Laboratory data

## Ga2O3 (film, ε, direct transition assumed, HVPE film on (0001) AlN, optical transmittance)
Measured results
optical gap: 4.9 eV

## PbSe (n-type, Sb-doped, FTIR absorption, 298 K)
Measured results
optical gap: 0.25 eV

## BiOCl (powder, from absorption edge wavelength, nanosheets 20-30 nm thick, UV-Vis diffuse reflectance, 298 K)
Measured results
optical gap: 3.39 eV

## SiC (P63mc, 6H, transmission and reflectivity, 298 K)
Measured results
optical gap: 2.96 eV

## Zn0.97Cr0.02In0.01O (film, nominal 2% Cr, 1% In codoping, direct, Tauc plot)
Measured results
optical gap: 3.17 eV

## Ag3SbS3 (R3c, pyrargyrite, synthetic crystal, absorption edge, 300 K)
Measured results
optical gap: 1.93 eV

## HfO2 (film)
Measured results
optical gap: 5.67 eV

## SnO2 (amorphous, approximate value)
Measured results
optical gap: 4.0 eV

## Si (amorphous, film, E04 gap (absorption coefficient 10^4 cm-1), as-deposited, sputtered, unhydrogenated, optical absorption)
Measured results
optical gap: 1.5 eV

## Ba2TbBi0.5Sb0.5O6 (powder, cubic double perovskite, assuming direct transition, diffuse reflectance Tauc plot)
Measured results
optical gap: 2.45 eV

## FeSi2 (film, β, indirect, approximate, epitaxial on Si(111), optical absorption)
Measured results
optical gap: 0.74 eV

## LaCuOS (film, 200 nm film)
Measured results
optical gap: 3.1 eV

## ZnS (film, cubic, layer in ZnSe/ZnS bilayer film, optical absorption)
Measured results
optical gap: 3.65 eV

## As2Se3 (amorphous, optical absorption, 300 K)
Measured results
optical gap: 1.6 eV

## Si0.64Ge0.36 (amorphous, film, hydrogenated (about 10 at.% H), E04 gap (absorption 10^4 cm-1), photothermal deflection spectroscopy)
Measured results
optical gap: 1.7 eV

## ZnO (P63mc, film, wurtzite, Al-doped, 6 at.% Al precursor dosage, from maximum of dα/dE, spectroscopic ellipsometry)
Measured results
optical gap: 3.65 eV